Values from experiment

composition, source, activation energy of diffusion [meV]
"V (approximate, low H concentration, for H)", experimental, 45